According to lab measurements, SiO2 (amorphous, fused quartz) has a thermal conductivity of 1.38 W/(m K).
In the laboratory, Al2O3 (at theoretical density, 1673 K) shows a thermal conductivity of 5.48 W/(m K).
In the laboratory, Co3B shows a thermal conductivity of 17 W/(m K).
In the laboratory, Ti (99.99%, 100 K) shows a thermal conductivity of 35 W/(m K).
According to lab measurements, MnSi1.73 (700 K) has a thermal conductivity of 4.2 W/(m K).
In the laboratory, Cu (ultra-pure, 273 K) shows a thermal conductivity of 398 W/(m K).
In the laboratory, W (polycrystal, 96.9% dense, microwave sintered, 3.2 um grains) shows a thermal conductivity of 156 W/(m K).
According to lab measurements, C (Fd-3m, diamond, type IIa, 300 K) has a thermal conductivity of 2320 W/(m K).
According to lab measurements, Zn (polycrystal, solid near melting point) has a thermal conductivity of 93 W/(m K).
According to lab measurements, Te (along c, 600 K) has a thermal conductivity of 2.3 W/(m K).
According to lab measurements, NH4Al(SO4)2(H2O)12 (solid) has a thermal conductivity of 0.55 W/(m K).
In the laboratory, C (pyrolytic carbon, pyrolytic carbon, parallel to substrate, in the basal plane, 298 K) shows a thermal conductivity of 298 W/(m K).